Measured properties

As measured, Pt0.442Rh0.558 (composition converted from wt%) is found to have a melting point of 1940 °C. As measured, PbFCl is found to have a melting point of 608 °C. As measured, BrO3F (solid) is found to have a melting point of -110 °C. As measured, Ga7Cs (incongruent) is found to have a melting point of 600 °C. BaWO4 (congruent) was studied experimentally, and its melting point equals 1490 °C. FeWO4 was studied experimentally, and its melting point equals 989 °C. KCl (Fm-3m, B1) was studied experimentally, and its melting point equals 772 °C. As measured, Rb is found to have a melting point of 38.5 °C. PuF3 was studied experimentally, and its melting point equals 1396 °C. Nb (bcc) was studied experimentally, and its melting point equals 2468 °C. RbCl was studied experimentally, and its melting point equals 717 °C. As measured, LaAu2 is found to have a melting point of 1214 °C.